Reported measurements

Measurements on CeRh3B2 yield a saturation moment per atom of 0.07 μB.

By experiment, one obtains for Ni0.8919Zn0.1081 (extrapolated to 0 K, 0 K) a saturation moment per atom of 0.37 μB.

Measurements on MnFeGaO4 (spinel, quenched) yield a saturation moment per atom of 0.12 μB.

Measurements on NiCr2O4 (spinel) yield a saturation moment per atom of 0.043 μB.

Measurements on Co2CrIn (Heusler) yield a saturation moment per atom of 0.28 μB.

Measurements on NiCo2O4 (spinel) yield a saturation moment per atom of 0.21 μB.

Measurements on Co (bcc) yield a saturation moment per atom of 1.4 μB.

By experiment, one obtains for Fe (low-temperature saturation) a saturation moment per atom of 2.2 μB.

Measurements on ZrZn2 yield a saturation moment per atom of 0.06 μB.

Measurements on Ho (along easy axis) yield a saturation moment per atom of 10 μB.

Measurements on Co2TiSn (Fm-3m, L2_1 Heusler) yield a saturation moment per atom of 0.5 μB.

Measurements on NdOs2 (P63/mmc, MgZn2 type, 0 K) yield a saturation moment per atom of 0.47 μB.

By experiment, one obtains for DyCo12B6 (R-3m, at 2 T, 4 K) a saturation moment per atom of 0.22 μB.

By experiment, one obtains for Lu2Fe14B (4.2 K) a saturation moment per atom of 1.7 μB.

Measurements on FeCr2O4 (spinel) yield a saturation moment per atom of 0.11 μB.

Measurements on (Fe0.25Ni0.75)4N (Pm-3m, powder, γ' perovskite-type, 80 K) yield a saturation moment per atom of 0.68 μB.